Values from experiment

By experiment, one obtains for N2H5BF4 (C2/c, for N-N) a bond length of 1.425 Å.
By experiment, one obtains for Ce (Fm-3m, γ (fcc, A1), for Ce-Ce, 293 K) a bond length of 3.649 Å.
By experiment, one obtains for CuSO4(H2O)5 (water H2O(7), first H, for O-H) a bond length of 0.97 Å.
Measurements on EuMgF4 (Cmcm, for Eu-F) yield a bond length of 2.439 Å.
Measurements on K2Ca(SO4)2(H2O) (syngenite, mean of 8 K-O, for K-O) yield a bond length of 2.88 Å.
Measurements on NdBa2Cu3O6.85 (Pmmm, orthorhombic, Ba-O(1), for Ba-O) yield a bond length of 2.773 Å.
Measurements on Ca0.922Ba0.300Mn0.923In1.570(PO4)3 (alluaudite type, mean of 6, partially occupied site, for Ba-O) yield a bond length of 2.4417 Å.
Measurements on La2Sb (I4/mmm, shortest La-Sb distance, for La-Sb) yield a bond length of 3.302 Å.
Measurements on Cd(CN)2 (P-43m, for Cd-C) yield a bond length of 2.099 Å.
Measurements on Ca2AsO4Cl (Pbcm, spodiosite, As-O(1), for As-O) yield a bond length of 1.69 Å.
By experiment, one obtains for YbOBr (to four Br in same layer, for Yb-Br) a bond length of 3.15 Å.
By experiment, one obtains for HfO2 (monoclinic, third type II bond of HfO7 polyhedron, for Hf-O) a bond length of 2.202 Å.
By experiment, one obtains for Th (for Th-Th, 298 K) a bond length of 3.595 Å.
By experiment, one obtains for K3IrCl6 (for Ir-Cl) a bond length of 2.357 Å.
By experiment, one obtains for Na3H5(SeO4)4 (Se-OH, HSeO4 group, for Se-O) a bond length of 1.708 Å.
Measurements on Gd (hcp, for Gd-Gd, 293 K) yield a bond length of 3.561 Å.
By experiment, one obtains for Cr2(OH)(NH3)10Cl5(H2O)2 (C2/c, for Cr-O) a bond length of 1.974 Å.
By experiment, one obtains for AuMn2 (I4/mmm, powder, MoSi2 type, for Mn-Mn) a bond length of 2.75 Å.
Measurements on FeOOH (goethite, shortest bond of distorted octahedron, for Fe-O) yield a bond length of 1.926 Å.
Measurements on Pt(NH3)4PtCl4 (Magnus' green salt, Pt-Pt spacing along the metal chain, for Pt-Pt) yield a bond length of 3.24 Å.
Measurements on K2ZrF6 (bridging F, for Zr-F) yield a bond length of 2.231 Å.
By experiment, one obtains for NaPrO2 (I41/amd, α-LiFeO2 type, shorter of two distances, for Pr-O) a bond length of 2.4 Å.
Measurements on Mg2SiO4 (Pnma, forsterite, Mg(1)-O(1), two bonds, for Mg-O) yield a bond length of 2.09 Å.
By experiment, one obtains for AlCl3 (for Al-Cl) a bond length of 2.31 Å.